Experimental results

By experiment, one obtains for CaSO4 (Cmcm, anhydrite, mean over SO4 tetrahedron, for S-O) a bond length of 1.472 Å.
Measurements on SiO2 (low quartz, for Si-O, 298 K) yield a bond length of 1.61 Å.